{"formula": "Na2SiO3 (amorphous, O 1s, bridging oxygen, glass, for O)", "source": "experimental", "core-level binding energy [eV]": 532.01}
{"formula": "PtSi (2p3/2, for Si)", "source": "experimental", "core-level binding energy [eV]": 100.5}